- OsS2 (Pa-3, cubic, 298 K): standard entropy (experimental) 54.39 J/(mol K)